{"formula": "Mg2Si (300 K)", "source": "lab-measured", "electron mobility [cm²/(V s)]": 370}
{"formula": "InP", "source": "lab-measured", "electron mobility [cm²/(V s)]": 5300}